Laboratory data

formula, source, refractive index
"LiAlPO4F (P-1, at 589 nm, amblygonite, greatest principal value)", measured, 1.62
"Fe2(SO4)3(H2O)6 (at 589 nm, least principal value)", measured, 1.605
ZnS (at 10000 nm), measured, 2.25
"TiO2 (I41/amd, at 589 nm, anatase, single value)", measured, 2.55
"Gd3Sc2Ga3O12 (Ia-3d, at 1060 nm, garnet, lightly Cr,Nd-doped)", measured, 1.943
"Ca3Be2(PO4)2(PO3OH)2(H2O)4 (P21/c, at 589 nm, fransoletite, least principal value)", measured, 1.56
"CaMgB6O8(OH)6(H2O)8 (at 589 nm, inderborite, least principal value)", measured, 1.496
"CuGaS2 (I-42d, chalcopyrite)", measured, 2.67
"SiO2 (amorphous, film, CO2-laser CVD at 350 C, 1.5 Torr silane)", measured, 1.45
"ThO2 (film, at 550 nm, sputtered film)", measured, 2.04
"Mg(UO2)2(P0.818As0.182O4)2(H2O)10 (at 589 nm, saléeite, natural mineral, As:P = 1:4.5, in the basal plane)", measured, 1.574
"LiNbO3 (at 633 nm, ferroelectric, trigonal, in the basal plane)", measured, 2.286
"Ca10B2Si8O29(H2O)12 (at 589 nm, oyelite, least principal value)", measured, 1.602
"Ca1.805Al2.183Fe0.959Ti0.012Mg0.018Si3.017O12(OH) (at 589 nm, epidote, natural, middle principal value)", measured, 1.757
"LiErF4 (I41/a, at 589 nm, along c)", measured, 1.497
NH4H2AsO4 (in the basal plane), measured, 1.58
"NaCN (Fm-3m, at 589 nm, B1)", measured, 1.452
"BeO (at 190 nm, thin-film databook value)", measured, 1.82
"TlBr (Pm-3m, at 436 nm, CsCl type)", measured, 2.652
"Ca(UO2)6(CO3)5(OH)4(H2O)6 (at 589 nm, sharpite, approximate, greatest principal value)", measured, 1.72
"In (film, at 1500 nm, 295 K)", measured, 2.19
"NiAs (P63/mmc, nickeline, green light, in the basal plane)", measured, 1.46
"Te (at 4000 nm, trigonal, in the basal plane)", measured, 4.929
GaAs (at 800 nm), measured, 3.66
"ZnTe (F-43m, sphalerite, far infrared, below TO phonon (static), 298 K)", measured, 3.11
"CaTiSiO5 (titanite, green light, middle principal value)", measured, 1.932
"PbO (at 589 nm, litharge, single value)", measured, 2.66
"Ge20Sb15Se65 (amorphous, at 3000 nm)", measured, 2.6116
"Cu2(UO2)2V2O9(H2O)10 (at 589 nm, sengierite, least principal value)", measured, 1.77
"CaZn(CO3)2 (at 589 nm, minrecordite, in the basal plane)", measured, 1.75
"BaAl2(PO4)2(OH)2 (at 589 nm, jagowerite, middle principal value)", measured, 1.693
"K2Mg(SO4)2(H2O)6 (at 589 nm, schoenite, middle principal value)", measured, 1.463